Experimental results

In the laboratory, W (at 579 nm) shows an extinction coefficient of 2.71. According to lab measurements, Al (film, at 400 nm, sputter-deposited, approximate) has an extinction coefficient of 5. In the laboratory, Te (at 633 nm, in the basal plane) shows an extinction coefficient of 2.55. In the laboratory, GaAs (film, at 400 nm) shows an extinction coefficient of 2.36. In the laboratory, Cr (at 444 nm) shows an extinction coefficient of 4.44. In the laboratory, Ag (film, at 700 nm, evaporated) shows an extinction coefficient of 4.62. According to lab measurements, GaSb (at 619.9 nm, 300 K) has an extinction coefficient of 1.378. According to lab measurements, Ag (at 582.1 nm) has an extinction coefficient of 3.858.